Reported measurements

Experiment gives GaN (bulk) a band gap of 3.5 eV.
Experiment gives CdSe (bulk material) a band gap of 1.74 eV.
Experiments find that GaAs (direct, 300 K) has a band gap of 1.4 eV.
Experiment gives PtSb2 (Pa-3, pyrite, little temperature dependence up to room temperature) a band gap of 0.11 eV.
Experiment gives Se (amorphous, film) a band gap of 2.25 eV.
Experiments find that CdS (P63mc, wurtzite, direct, 300 K) has a band gap of 2.5 eV.
Experiment gives InP (F-43m, zincblende, direct) a band gap of 1.4 eV.
Experiment gives Ru2Si3 (orthorhombic, from intrinsic-region resistivity, electrical resistivity) a band gap of 1.08 eV.
Experiment gives C (Fd-3m, diamond, indirect, 300 K) a band gap of 5.48 eV.
Experiment gives GaAs (linear extrapolation to 0 K from high-temperature carrier concentration, intrinsic carrier concentration) a band gap of 1.53 eV.
Experiment gives BN (F-43m, zincblende, 298 K) a band gap of 6.2 eV.
Experiment gives InSb (F-43m, zincblende, 300 K) a band gap of 0.17 eV.
Experiments find that AlP (minimum gap, Varshni fit extrapolated to 0 K, 0 K) has a band gap of 2.52 eV.
Experiment gives InSb (F-43m, zinc blende) a band gap of 0.17 eV.
Experiments find that Ga0.44In0.56As (film, direct, epitaxial single crystal on (100) GaAs, n = 1e17 to 1e18 cm-3, electroreflectance, 300 K) has a band gap of 0.68 eV.
Experiment gives AlSb (zincblende, indirect, 300 K) a band gap of 1.6 eV.
Experiment gives GaAs (0 K) a band gap of 1.45 eV.
Experiment gives Hg0.8Cd0.2Te (F-43m, zincblende, 300 K) a band gap of 0.17 eV.
Experiment gives Pb0.992Eu0.008Se (interband magneto-optics, 1.7 K) a band gap of 0.22 eV.
Experiments find that ZnS (film, chemical bath deposited) has a band gap of 3.8 eV.
Experiment gives Cs3Sb (film, 298 K) a band gap of 1.6 eV.
Experiment gives CuInSe2 (I-42d, chalcopyrite, direct, undoped) a band gap of 1.04 eV.
Experiment gives WO3 (amorphous, approximate value) a band gap of 3.2 eV.
Experiment gives CdSe (F-43m, sphalerite, direct, 300 K) a band gap of 1.7 eV.
Experiment gives Hg0.8Cd0.2Te (1.6 K) a band gap of 0.06 eV.
Experiment gives Zr0.8Y0.2O1.9 (yttria-stabilized zirconia, approximate composition) a band gap of 5.2 eV.
Experiment gives ZnSe (0 K) a band gap of 2.8 eV.
Experiments find that AlSb (extrapolated to 0 K, 0 K) has a band gap of 1.6 eV.
Experiment gives SnSe2 (indirect) a band gap of 1.0 eV.
Experiment gives GaAs (F-43m, zincblende, direct, 0 K) a band gap of 1.52 eV.
Experiments find that GaSb (n-type) has a band gap of 0.7 eV.
Experiments find that Te (300 K) has a band gap of 0.35 eV.